Experimental results

formula	unit cell (measured)
MnKP3O9 (benitoite type)	a = 6.69 Å, c = 9.96 Å
Sr(Na0.5Re0.5)O3 (Fm-3m, (NH4)3FeF6 type)	a = 8.13 Å
Sm3Co0.5SnS7 (hexagonal)	a = 9.82 Å, c = 6.13 Å
CaTiO3 (orthorhombic perovskite)	a = 5.4 Å, b = 5.49 Å, c = 7.66 Å
H2O (P63/mmc, ice Ih, 160 K)	a = 4.5 Å, c = 7.33 Å
(BN)0.5C0.5 (cubic, diamond/c-BN type, quenched from high pressure)	a = 3.6 Å
CsI (cP2)	a = 4.57 Å
CaIr2 (Fd-3m, MgCu2 type)	a = 7.53 Å
Ni3Ti (P63/mmc, Ni3Ti type)	c = 8.31 Å
Ne (Fm-3m, fcc)	a = 4.42 Å
Fe3S4 (Fd-3m, spinel)	a = 9.84 Å
Mn7O13(H2O)5 (synthetic birnessite, hexagonal)	a = 2.84 Å, c = 7.27 Å